CdSe by measurement -> zone-centre LO phonon 211 cm⁻¹
GaN (film, wurtzite, A1, Be-implanted, annealed at 900 °C, 298 K) by measurement -> zone-centre LO phonon 740 cm⁻¹